composition & method & piezoelectric coefficient e22 [C/m²] \\
\hline
LiNbO3 (trigonal 3m) & experiment & 2.5 \\